Experimental results

Task: give the experimental result for Ge3Bi2Te6 (trigonal).
Answer: unit cell c = 62.64 Å

Q: What unit cell has been measured for Co2Al9 (Co2Al9 type)?
A: a = 6.213 Å, b = 6.29 Å, c = 8.557 Å.